Experimental results

composition, source, electron mass [m_e]
"PbTe (longitudinal, 298 K)", measured, 0.21
"SiC (α, weighted average over directions)", measured, 0.62
Si (conductivity), measured, 0.26
"Cd2SnO4 (film, degenerate n-type, sputtered, 298 K)", measured, 0.34
"CdSe (cyclotron mass at 117 meV photon energy, B parallel to c, in the basal plane)", measured, 0.118
"TlCl (polaron mass, low temperature)", measured, 0.56
"ZnS (F-43m, zinc blende)", measured, 0.31
"CuCl (F-43m, zincblende)", measured, 0.5